Values from experiment

Task: give the experimental result for Mg2SiO4 (ceramic, olivine, corrected to zero porosity, 1473 K).
Answer: thermal conductivity 2.369 W/(m K)

Task: give the experimental result for Os (residual resistivity 16.7 nohm cm, along c, 10 K).
Answer: thermal conductivity 1400 W/(m K)

Q: What thermal conductivity has been measured for Bi2Te3 (film, total, in film plane, polycrystalline coevaporated film, 298 K)?
A: 1.3 W/(m K).

Q: What thermal conductivity has been measured for Ti3AlC2 (lattice part, Wiedemann-Franz electronic part subtracted, 298 K)?
A: 19 W/(m K).

Task: give the experimental result for V2AlC (lattice part, Wiedemann-Franz electronic part subtracted, 298 K).
Answer: thermal conductivity 19 W/(m K)

Task: give the experimental result for ZnS (F-43m, sphalerite).
Answer: thermal conductivity 25.1 W/(m K)

Q: What thermal conductivity has been measured for SrY4(SiO4)3O (undoped host)?
A: 2.8 W/(m K).

Q: What thermal conductivity has been measured for Al2O3 (ceramic, nominal 99.9% Al2O3, typical value, 293 K)?
A: 38.9 W/(m K).

Q: What thermal conductivity has been measured for Ca (298 K)?
A: 201 W/(m K).

Q: What thermal conductivity has been measured for C (monolayer, graphene, CVD polycrystalline single layer, supported on PMMA, in the basal plane, 125 K)?
A: 287 W/(m K).

Task: give the experimental result for AlN (P63mc, ceramic, wurtzite, 298 K).
Answer: thermal conductivity 123 W/(m K)

Q: What thermal conductivity has been measured for CuO (ceramic, bulk density 6.76 g/cm3, 422 K)?
A: 13.5 W/(m K).

Q: What thermal conductivity has been measured for Ba(OH)2(H2O)8?
A: 1.3 W/(m K).

Task: give the experimental result for Al2O3 (R-3c, α, 1573 K).
Answer: thermal conductivity 5.9 W/(m K)

Q: What thermal conductivity has been measured for Si3N4 (bulk material)?
A: 30 W/(m K).

Task: give the experimental result for MgSiO3 (orthorhombic enstatite, along c, 300 K).
Answer: thermal conductivity 4.31 W/(m K)